compound & method & elastic constant C44 [GPa] \\
\hline
ZnO (hexagonal 6 mm, 298 K) & experiment & 44 \\
Y3Fe5O12 (Ia-3d, garnet) & experiment & 77 \\
LiBr (295 K) & experiment & 19 \\
Pd (80 K) & experiment & 70 \\